Values from experiment

formula	thermal conductivity (lab-measured) [W/(cm K)]
InSb (F-43m, zincblende, 298 K)	0.2
Ag (purity at least 99.9%, 8 K)	190
LiH (Fm-3m, NaCl type, 373 K)	0.11
Cr7C3 (film)	0.11
Cd (in the basal plane, 373.2 K)	1
Sn (metallic)	0.63
Ti (purity at least 99.9%, 2 K)	0.029
ZnS (F-43m, zincblende, 273 K)	0.26
Nb (293 K)	0.55
Al2O3 (ceramic, 373 K)	0.31
Be (373 K)	1.7
GaN (P63mc, wurtzite, 298 K)	2.3
Si (natural isotopic composition, 298 K)	1.4
As (grey, 300 K)	0.5
Zr (at least 99.9% pure, 2000 K)	0.31
Al2O3 (specimen density and purity not shown, 1073.2 K)	0.069